Values from experiment

KH2PO4 (zero applied field, in the basal plane) was studied experimentally, and its refractive index equals 1.5. As measured, H2O (at 580 nm, ice) is found to have a refractive index of 1.3. Mg2Al4Si5O18 (at 589 nm, cordierite, least principal value) was studied experimentally, and its refractive index equals 1.5. Ag (film, at 200 nm) was studied experimentally, and its refractive index equals 1.1. C0.4H0.6 (amorphous, film, a-C:H, rf-PECVD) was studied experimentally, and its refractive index equals 1.8. Gd2(MoO4)3 (at 457.9 nm, greatest principal value) was studied experimentally, and its refractive index equals 1.9. As measured, Na0.5Ca0.5Al1.5Si2.5O8 (P-1, at 589 nm, labradorite, greatest principal value) is found to have a refractive index of 1.6. As measured, B (R-3m, at 250 nm, β-rhombohedral) is found to have a refractive index of 2.7. As measured, CsSm(SO4)2(H2O)4 (P21/c, at 665 nm, least principal value) is found to have a refractive index of 1.5. As measured, PbSO4 (at 589 nm, anglesite, least principal value, 323 K) is found to have a refractive index of 1.9. As measured, MgSO4 (at 589 nm) is found to have a refractive index of 1.6. As measured, CaF2 (Fm-3m, Nd-doped laser host) is found to have a refractive index of 1.4. Ca3Fe2(SiO4)3 (Ia-3d, at 589 nm, andradite garnet, natural mineral) was studied experimentally, and its refractive index equals 1.9. KNbO3 was studied experimentally, and its refractive index equals 2.2. As measured, KNO3 (Pnma, at 589 nm, α, orthorhombic, G0_2, least principal value) is found to have a refractive index of 1.3. Ag (at 191.6 nm) was studied experimentally, and its refractive index equals 1.1.